Experiment gives LaScO3 (orthorhombic perovskite, 298 K) a unit cell of a = 5.678 Å, b = 5.787 Å, c = 8.098 Å. Experiment gives CaZn (CrB type) a unit cell of a = 4.202 Å, b = 11.61 Å, c = 4.442 Å. Experiments find that PbTe (286 K) has a unit cell of a = 6.45 Å. Experiments find that Be2Ti (cF24) has a unit cell of a = 6.44 Å.